Reported measurements

[measured] PtBr2 (298 K): formation enthalpy = -19 kcal/mol